| formula | melting point [K], measured |
|---|---|
| CsI | 907 |
| B2O3 (crystalline, not glass) | 723 |
| Ba2Pb | 1201 |
| Ag (A1) | 1234 |
| HgIn2Se4 (I-4, melting or solidus temperature) | 1100 |
| AgF | 708.15 |
| CdNa(PO3)3 (congruent) | 1014 |
| OsO4 (white) | 315.15 |
| TaN | 3228 |
| AlCl3 (under own vapour pressure, sublimes at 454.3 K at 1 atm) | 465.7 |
| Pb2Te3O8 | 868 |
| Zr3Si2 | 2505 |
| Y3Ga5O12 | 2093 |
| CdCl2 (hexagonal) | 842 |
| GaP | 1749 |
| TlNO3 (cubic) | 479.7 |